compound, source, formation enthalpy [kJ/mol]
"NaAlSi2O6 (jadeite, 298 K)", measured, -3021
MnF2, measured, -793
AgCl (298.15 K), measured, -127.07
"Ca12Al14O33 (mayenite, 298 K)", measured, -19431
"C (Fd-3m, diamond, 298 K)", measured, 2.1
"HgO (yellow, 298.15 K)", measured, -90.2
"NbO2 (α, 298 K)", measured, -795.3
"MoCl4 (hexagonal, 298 K)", measured, -474
HgF2 (cubic), measured, -421
"CrN (rock-salt, 298 K)", measured, -123
"BaSO3 (monoclinic, 298.15 K)", measured, -1182.6
LaN (298 K), measured, -301.5
SrSeO3 (298.15 K), measured, -1051.8
YbCl2 (298 K), measured, -800
IBr (orthorhombic), measured, -10
Ca2SiO4 (orthorhombic), measured, -2318
Cs2S (298 K), measured, -339.5
FeBr2 (298.15 K), measured, -248.9
CuS (298 K), measured, -48.58
Mg(OH)2 (298 K), measured, -925.3
"PbS (galena, 298 K)", measured, -94.28
CaSO4(H2O)2 (monoclinic), measured, -2023
"ZnS (P63mc, wurtzite, 298 K)", measured, -193
"As2O5 (amorphous, 298.15 K)", measured, -925
UO2F2 (298 K), measured, -1654.8
KClO3 (298 K), measured, -391.4
Na2O2 (298 K), measured, -511.2
"Mo2C (cph metal sublattice, 298 K)", measured, -46
Al2O3 (298 K), measured, -1672.8
"NH4Cl (α, cubic, 298 K)", measured, -315
SbI3 (298 K), measured, -98
"(BiO)2SeO3 (determinations scatter widely, none recommended, 298.15 K)", measured, -959.49